- PbS: zone-centre TO phonon (measured) 65 cm⁻¹
- C (Fd-3m, diamond, type IIb, first-order Raman peak, TO and LO degenerate): zone-centre TO phonon (measured) 1330 cm⁻¹
- ZnTe (F-43m, zincblende): zone-centre TO phonon (measured) 180 cm⁻¹
- AlN (P63mc, wurtzite, E1): zone-centre TO phonon (measured) 671 cm⁻¹
- GaN (P63mc, film, wurtzite, E1, film on sapphire): zone-centre TO phonon (measured) 562 cm⁻¹
- FeO (Fm-3m, rock salt, nonstoichiometric Fe(1-x)O, 298 K): zone-centre TO phonon (measured) 338 cm⁻¹
- Al0.2Ga0.8N (film, A1, along c): zone-centre TO phonon (measured) 545 cm⁻¹
- AlN (wurtzite, A1, extrapolated to 0 K, 0 K): zone-centre TO phonon (measured) 613 cm⁻¹
- ZnSe (cubic): zone-centre TO phonon (measured) 208 cm⁻¹
- KCl (Fm-3m, NaCl structure): zone-centre TO phonon (measured) 151 cm⁻¹
- GaN (P63mc, polycrystal, wurtzite, E1 (symmetry presumed)): zone-centre TO phonon (measured) 563 cm⁻¹
- ZnO (hexagonal): zone-centre TO phonon (measured) 414 cm⁻¹
- SiC (F-43m, 3C, zero-pressure value of fit to pressure-dependent data, 298 K): zone-centre TO phonon (measured) 796 cm⁻¹
- AlN (P63mc, wurtzite, E1): zone-centre TO phonon (measured) 669 cm⁻¹
- LiH (natural Li): zone-centre TO phonon (measured) 592 cm⁻¹
- CdS (P63mc, wurtzite, E1, 77 K): zone-centre TO phonon (measured) 235 cm⁻¹